Experimental results

InP (at 633 nm) by measurement -> refractive index 3.54